In2Mo15Se19
Band gap: 0 eV

MoWC2
Band gap: 0 eV